By experiment, one obtains for CdSe (occupied Fe 3d level, approximate, in Fe-alloyed CdSe, for Fe) a defect level above the valence band of 0.5 eV. By experiment, one obtains for Si (acceptor, optical ionisation energy, about 1e16 dopants per cm3, for Al, 4.2 K) a defect level above the valence band of 0.067 eV. By experiment, one obtains for Si (donor, for vacancy-oxygen-hydrogen complex) a defect level above the valence band of 0.28 eV. Measurements on Ge (first level, for Au) yield a defect level above the valence band of 0.15 eV. Measurements on Si (monovacancy, 0/+ transition, for vacancy) yield a defect level above the valence band of 0.05 eV. Measurements on C (Fd-3m, diamond, acceptor, substitutional, natural IIb crystals, for B) yield a defect level above the valence band of 0.368 eV. By experiment, one obtains for InP (single acceptor (0/-), for Co) a defect level above the valence band of 0.24 eV. By experiment, one obtains for GaAs (double donor, second ionisation level, As on Ga site, for As antisite) a defect level above the valence band of 0.54 eV. By experiment, one obtains for SiC (acceptor, thermal activation energy at low concentration, for Sc) a defect level above the valence band of 0.5 eV. By experiment, one obtains for Ge (lowest acceptor level, 0/- transition, for Au) a defect level above the valence band of 0.15 eV. By experiment, one obtains for Si (for boron-vacancy complex) a defect level above the valence band of 0.19 eV. Measurements on Ge (p-type, activation energy of resistivity, for Au) yield a defect level above the valence band of 0.15 eV. By experiment, one obtains for Si (donor, C-H-Si bond-centred hydrogen, for carbon-hydrogen complex) a defect level above the valence band of 0.33 eV. By experiment, one obtains for ZnS (second acceptor level (=/-) of double acceptor, for Zn vacancy) a defect level above the valence band of 1.1 eV. Measurements on Si (donor, for carbon interstitial-oxygen interstitial complex (CiOi)) yield a defect level above the valence band of 0.36 eV. By experiment, one obtains for C (Fd-3m, diamond, acceptor, isolated substitutional, for B) a defect level above the valence band of 0.37 eV. By experiment, one obtains for Ge (acceptor, for Hg, 10 K) a defect level above the valence band of 0.091 eV. By experiment, one obtains for Si (interstitial, hole trap, for V) a defect level above the valence band of 0.42 eV. Measurements on Si (p-type, B-doped Czochralski, after rapid thermal processing, for divacancy) yield a defect level above the valence band of 0.23 eV. By experiment, one obtains for InAs (acceptor, for Si) a defect level above the valence band of 0.02 eV. Measurements on Si (donor, for Ta) yield a defect level above the valence band of 0.58 eV. By experiment, one obtains for SiC (F-43m, 3C, acceptor, C site, for B) a defect level above the valence band of 0.73 eV. Measurements on InP (first acceptor, substitutional, for Ni) yield a defect level above the valence band of 0.48 eV. Measurements on Si (donor, irradiated bulk Si, for B interstitial-B substitutional pair) yield a defect level above the valence band of 0.29 eV.